Reported measurements

composition & method & melting point [°C] \\
\hline
VC (Fm-3m, NaCl type) & experiment & 2650 \\
ZrO2 (freezing point) & experiment & 2706 \\
Zr(BH4)4 & experiment & 28.7 \\
CsBrO3 (hexagonal) & experiment & 420 \\
KMnF3 & experiment & 1032 \\
Sb2S3 (stibnite) & experiment & 555 \\
ScTaO4 & experiment & 2340 \\
Na2CrO4(H2O)4 (P21/c, monoclinic) & experiment & 62.8 \\
LiPO3 (congruent) & experiment & 688 \\
LiBH4 (hexagonal, approximate) & experiment & 270 \\
Cu(ClO4)2(H2O)6 (triclinic) & experiment & 82 \\
Al2O3 (R-3c, corundum (ruby), Cr-doped (ruby)) & experiment & 2040 \\
Zr2Sb & experiment & 1900 \\
Ge (cubic) & experiment & 941 \\
Pd0.919Cu0.081 & experiment & 1480 \\
Ba & experiment & 730 \\
Sb (α-As type) & experiment & 630.5 \\
Hg2GeSe2S2 (incongruent) & experiment & 707 \\
HBr(H2O)4 (solid) & experiment & -55.8 \\
InSb & experiment & 527 \\
Al (99.5% purity) & experiment & 658 \\
NaBO2(H2O)4 (monoclinic) & experiment & 57 \\
Ca3B2O6 & experiment & 1492 \\
Nb2O5 (monoclinic) & experiment & 1460 \\